Laboratory data

- H2O (ice, bulk dc conduction, for H, 263 to 273 K): activation energy of ionic conduction (experimental) 0.52 eV
- Ce0.8Gd0.1Ca0.1O1.85 (ceramic, oxygen content nominal, printed as 2-delta, for O): activation energy of ionic conduction (experimental) 0.58 eV
- (CeO2)0.98(CaO)0.02 (Fm-3m, fluorite, extrinsic, from log(conductivity x T) vs 1/T, includes defect association, for O): activation energy of ionic conduction (experimental) 0.92 eV
- Li9AlSiO8 (for Li): activation energy of ionic conduction (experimental) 0.55 eV
- (ZrO2)0.9(Sm2O3)0.1 (from conductivity in air, for O, 1073 to 1573 K): activation energy of ionic conduction (experimental) 0.95 eV
- LiI (polycrystal, for Li, 523 to 623 K): activation energy of ionic conduction (experimental) 0.92 eV
- Li1.4Al0.4Ti1.6(PO4)3 (NASICON, for Li): activation energy of ionic conduction (experimental) 0.25 eV
- La0.9Sr0.1Ga0.8Ni0.2O3 (ceramic, hexagonal distorted perovskite, LaNiO3 type, in air, for O): activation energy of ionic conduction (experimental) 1 eV
- Li10SnP2S12 (for Li): activation energy of ionic conduction (experimental) 0.31 eV
- H2O (ice, extrinsic, heavily HF-doped, static conductivity, for H): activation energy of ionic conduction (experimental) 0.32 eV
- LiNbO3 (approximate, impurity protons, as-grown or hydrated crystal, for H): activation energy of ionic conduction (experimental) 1.2 eV
- NH4PF6 (powder, pressed powder, 293 to 433 K): activation energy of ionic conduction (experimental) 1.03 eV
- Ce0.8Sm0.18Ba0.02O1.89 (ceramic, total conductivity in air, oxygen content nominal, for O, 623 to 873 K): activation energy of ionic conduction (experimental) 0.79 eV
- Na2CdCl4 (503 to 623 K): activation energy of ionic conduction (experimental) 0.86 eV
- KAg4I5 (polycrystal, from sigma T fit, 313 to 523 K): activation energy of ionic conduction (experimental) 0.13 eV
- ThO2 (apparent, thorium ion conductivity, for Th): activation energy of ionic conduction (experimental) 2.3 eV
- Ce0.92Ca0.08O1.92 (ceramic, high-temperature range, from sigma*T, free vacancies, for O, 873 to 1223 K): activation energy of ionic conduction (experimental) 0.593 eV
- Li6.5La2.5Ba0.5ZrTaO12 (garnet, for Li): activation energy of ionic conduction (experimental) 0.34 eV
- Al(OH)3 (protonic, anomalous region II just before dehydration, H2-saturated Pd electrodes, for H): activation energy of ionic conduction (experimental) 1.65 eV
- PbSO4 (powder, pressed powder, 898 to 1083 K): activation energy of ionic conduction (experimental) 1.56 eV
- AgPO3 (amorphous, glass, dc conductivity, for Ag): activation energy of ionic conduction (experimental) 0.52 eV
- NaCl (from fit of sigma times T, 548 to 698 K): activation energy of ionic conduction (experimental) 0.65 eV
- LiZr2(PO4)3 (NASICON, Ca-doped, for Li): activation energy of ionic conduction (experimental) 0.48 eV
- Li6.5La2.5Ba0.5ZrTaO12 (Ia-3d, garnet, for Li, 298 to 623 K): activation energy of ionic conduction (experimental) 0.31 eV